[measured] Fe (bcc, for C): activation energy of diffusion = 0.86729 eV
[measured] PbSe (doped with 0.5 mol% Bi2Se3, n-type, for Pb, 673 to 1073 K): activation energy of diffusion = 1.61 eV
[measured] Nb (bcc, low-temperature region, below about room temperature, for H): activation energy of diffusion = 0.068 eV
[measured] UO2 (non-irradiated, hydrogen probably molecular, for H): activation energy of diffusion = 0.62011 eV
[measured] NaCl (for Zn, 863 to 1073 K): activation energy of diffusion = 1.03 eV
[measured] K (Im-3m, bcc, for K): activation energy of diffusion = 0.4 eV
[measured] Pb (fcc, self-diffusion, for Pb): activation energy of diffusion = 1.13 eV
[measured] Si (tritium isotope, for H, 673 to 773 K): activation energy of diffusion = 0.57 eV
[measured] Mo2C (for C, 1743 to 2000 K): activation energy of diffusion = 3.9678 eV
[measured] Si (Fd-3m, diamond, for Si): activation energy of diffusion = 4.8 eV
[measured] Si (for Co): activation energy of diffusion = 0.53 eV
[measured] ZnO (in zinc vapor, for Zn, 1073 to 1463 K): activation energy of diffusion = 3.3 eV